Measured properties

Task: give the experimental result for NaNO3 (nitratite).
Answer: unit cell a = 5.07 Å, c = 16.829 Å

Q: What unit cell has been measured for NiS (hexagonal)?
A: a = 3.427 Å, c = 5.311 Å.

Task: give the experimental result for BaAl3(PO4)(PO3OH)(OH)6 (gorceixite).
Answer: unit cell a = 12.217 Å, b = 7.056 Å, c = 7.061 Å

Task: give the experimental result for CoIn2S4 (Fd-3m, spinel).
Answer: unit cell a = 10.559 Å

Task: give the experimental result for NpAl2 (cubic Laves phase).
Answer: unit cell a = 7.785 Å

Task: give the experimental result for NH4Br (rock-salt type (radical centres), high-temperature phase, above 138 C).
Answer: unit cell a = 6.9 Å

Q: What unit cell has been measured for Co0.3NbS2?
A: c = 11.93 Å.

Q: What unit cell has been measured for HgBa2Ca2Cu3O8?
A: a = 3.857 Å, c = 15.7 Å.